With a band gap of approximately 2.8 eV, cesium trichlorostannate is a semiconductor.

For Cs2HgSn3Se8, $E_g$ = 1.96 eV.